Values from experiment

According to lab measurements, CdSe (P63mc, wurtzite) has an elastic constant C12 of 45.2 GPa. According to lab measurements, RbI has an elastic constant C12 of 3.6 GPa. According to lab measurements, CsBr (Pm-3m, CsCl type) has an elastic constant C12 of 8 GPa. According to lab measurements, Al (fcc, 298 K) has an elastic constant C12 of 62.2 GPa. According to lab measurements, Nb (bcc) has an elastic constant C12 of 139 GPa. According to lab measurements, Cu2O (cuprite, 293 K) has an elastic constant C12 of 108.6 GPa. In the laboratory, Be (P63/mmc, hcp, 298 K) shows an elastic constant C12 of 26.7 GPa. According to lab measurements, Pb (Fm-3m, fcc, 300 K) has an elastic constant C12 of 42.29 GPa.